Experimental results

Q: What quadrupole splitting has been measured for Fe1.125Te (Fe1 site, first coordination ring around Fe2, three-site fit, for Fe, 298 K)?
A: 0.42 mm/s.

Task: give the experimental result for Fe0.93O (wüstite, component with 0.91 mm/s isomer shift, for Fe, 298 K).
Answer: quadrupole splitting 0.46 mm/s

Q: What quadrupole splitting has been measured for FeWO4 (Fe2+ doublet, for Fe, 300 K)?
A: 1.5 mm/s.

Task: give the experimental result for AuF3 (for Au, 4.2 K).
Answer: quadrupole splitting 2.74 mm/s

Task: give the experimental result for (Mg0.93Fe0.07)3Si2O5(OH)4 (chrysotile, octahedral Fe3+, 32% of area, for Fe, 298 K).
Answer: quadrupole splitting 0.3 mm/s

Q: What quadrupole splitting has been measured for Fe2Nb (P63/mmc, C14, for Fe, 298 K)?
A: 0.33 mm/s.

Task: give the experimental result for FeOOH (β, for Fe, 80 K).
Answer: quadrupole splitting 0.64 mm/s

Q: What quadrupole splitting has been measured for Nd2Fe11.96Si2.04B (8j1 site, for Fe, 85 K)?
A: 0.391 mm/s.

Q: What quadrupole splitting has been measured for Fe2O3 (α, magnetic sextet, in wall painting, for Fe, 298 K)?
A: 0.21 mm/s.

Q: What quadrupole splitting has been measured for SrFe9Cr3O19 (12k site, paramagnetic, for Fe, 800 K)?
A: 0.68 mm/s.

Task: give the experimental result for Sr2FeReO6 (powder, minor doublet, 2% of spectrum, for Fe, 298 K).
Answer: quadrupole splitting 0.46 mm/s

Task: give the experimental result for YbVO3 (for Yb, 15 K).
Answer: quadrupole splitting 3.65 mm/s

Q: What quadrupole splitting has been measured for FePO4(H2O)2 (strengite, Fe3+, second sample, doublet of 65% area, for Fe)?
A: 0.3 mm/s.

Q: What quadrupole splitting has been measured for Y0.70Ca0.30Sr2Cu2.78Fe0.01(PO4)0.21O6.16 (Pmmm, species H, 20% of spectral area, for Fe, 298 K)?
A: 0.97 mm/s.

Q: What quadrupole splitting has been measured for Gd2Fe14B (16k1 site, for Fe, 298 K)?
A: 0.22 mm/s.

Task: give the experimental result for Sr2Fe0.9Sc0.1ReO6 (Immm, powder, doublet component, 97% of spectrum, for Fe, 500 K).
Answer: quadrupole splitting 0.78 mm/s

Q: What quadrupole splitting has been measured for FeOOH (β, for Fe, 300 K)?
A: 0.62 mm/s.

Task: give the experimental result for SnF2 (for Sn).
Answer: quadrupole splitting 1.7 mm/s

Q: What quadrupole splitting has been measured for FeOOH (Pnma, powder, goethite, maximum-probability value of distribution, paramagnetic state, for Fe, 400 K)?
A: 0.459 mm/s.

Task: give the experimental result for FeN0.102 (austenite (fcc), Fe with 1 N in first shell, m in second; ordered-structure fit, for Fe).
Answer: quadrupole splitting 0.37 mm/s

Q: What quadrupole splitting has been measured for Mn0.98Fe0.02S2 (Pa-3, pyrite type, high spin Fe(II), for Fe)?
A: 1.5 mm/s.

Q: What quadrupole splitting has been measured for FeSiO3 (minor component of multiphase Ni0.25Fe0.75Si2 sample, for Fe, 298 K)?
A: 2.33 mm/s.

Q: What quadrupole splitting has been measured for Sr2Fe1.04Ru0.96O6 (Pnma, polycrystal, Fe4+ minor subspectrum, above 90 K, for Fe)?
A: 0.22 mm/s.

Q: What quadrupole splitting has been measured for Y2Fe14B (16k1 site, for Fe, 298 K)?
A: 0.14 mm/s.

Task: give the experimental result for SrFe6Cr6O19 (4f1 site, paramagnetic, for Fe, 489 K).
Answer: quadrupole splitting 0.37 mm/s

Task: give the experimental result for Fe2F5(H2O)2 (powder, inverse weberite, Fe3+ site, paramagnetic range, for Fe).
Answer: quadrupole splitting 0.59 mm/s

Task: give the experimental result for AuI (for Au, 4.2 K).
Answer: quadrupole splitting 4.4 mm/s

Task: give the experimental result for FeONO3 (for Fe, 77 K).
Answer: quadrupole splitting 1.03 mm/s

Q: What quadrupole splitting has been measured for Zr(Cr0.4Fe0.6)2 (P63/mmc, powder, C14, in oxidized powder, for Fe, 298 K)?
A: 0.24 mm/s.

Q: What quadrupole splitting has been measured for CuFe2O4 (powder, tetragonal spinel, A site, magnetic sextet, for Fe, 298 K)?
A: 0.03 mm/s.

Task: give the experimental result for Sr0.95Ca0.05Fe0.5Co0.5O2.67 (cubic perovskite, doublet A of three-doublet fit, for Fe, 298 K).
Answer: quadrupole splitting 0.66 mm/s

Q: What quadrupole splitting has been measured for Fe0.5Mn0.5WO4 (wolframite, octahedral Fe2+, for Fe, 298 K)?
A: 1.53 mm/s.